{"formula": "SnO2 (film, direct-gap plot, undoped, spin-coated on quartz, transmission Tauc plot)", "source": "experimental", "optical gap [eV]": 3.95}
{"formula": "CdS (P63mc, film, wurtzite, direct, Al-doped, Al/Cd 0.10 in bath, Tauc plot from absorbance)", "source": "experimental", "optical gap [eV]": 2.36}
{"formula": "In2O3 (film, direct, Zn-doped, 5 at.% Zn/In in solution, Tauc plot)", "source": "experimental", "optical gap [eV]": 3.36}
{"formula": "Si0.82H0.18 (amorphous, film, a-Si:H, 18 at.% H, deposited at room temperature)", "source": "experimental", "optical gap [eV]": 1.81}
{"formula": "ZnO (P63mc, film, wurtzite, direct, 1 at.% H, sputtered at 400 C, optical absorption)", "source": "experimental", "optical gap [eV]": 3.27}
{"formula": "AgInTe2 (300 K)", "source": "experimental", "optical gap [eV]": 1.12}
{"formula": "TiO2 (film, anatase, indirect, spray-deposited film, approximate value, optical transmission)", "source": "experimental", "optical gap [eV]": 3.4}
{"formula": "Sm2O3", "source": "experimental", "optical gap [eV]": 5.0}
{"formula": "Y2InSbO7 (Fd-3m, pyrochlore)", "source": "experimental", "optical gap [eV]": 2.62}
{"formula": "Cd0.1Mn0.9Se (Fm-3m, NaCl type, reflection, 298 K)", "source": "experimental", "optical gap [eV]": 1.94}
{"formula": "Zn0.86Co0.14O (P63mc, film, wurtzite, direct, transmittance spectrum fit)", "source": "experimental", "optical gap [eV]": 2.99}
{"formula": "TiO2 (film, indirect, sputtered at 225 W, anatase or anatase-rutile mixture, Tauc plot)", "source": "experimental", "optical gap [eV]": 3.3}